Reported measurements

When Si (fit at T near theta/2, calorimetric) is measured, the Debye temperature is 630 K. Researchers measured Ge38Sb8I8 (powder, inverse clathrate, diffraction) and found that its Debye temperature is 185 K. When Si (low-temperature limit, near 0 K, calorimetric) is measured, the Debye temperature is 640 K. Researchers measured NiO (trigonal, elastic, 300 K) and found that its Debye temperature is 572 K. Researchers measured V0.93Fe0.07O2 (from heat capacity at 50-100 K, calorimetric) and found that its Debye temperature is 820 K. When Na (Im-3m, bcc) is measured, the Debye temperature is 157 K. Researchers measured Y3Ni13B2 (calorimetric) and found that its Debye temperature is 374 K. Researchers measured AgI (elastic, 298 K) and found that its Debye temperature is 91 K. Researchers measured Ag (from elastic constants measured near 0 K, elastic) and found that its Debye temperature is 226 K. When Ba8Ga16Sn30 (type-I clathrate, elastic) is measured, the Debye temperature is 218 K. When Rb (calorimetric) is measured, the Debye temperature is 54 K. Researchers measured Mg2SiO4 (forsterite) and found that its Debye temperature is 763 K. Researchers measured Fe (bcc) and found that its Debye temperature is 464 K. Researchers measured Co (cubic) and found that its Debye temperature is 410 K. Researchers measured Pb0.884Cd0.116Te (Fm-3m, powder, rocksalt, overall value, diffraction) and found that its Debye temperature is 130 K. When FeSi (powder, ε, from temperature dependence of Mössbauer absorption area, 300 to 850 K) is measured, the Debye temperature is 494 K.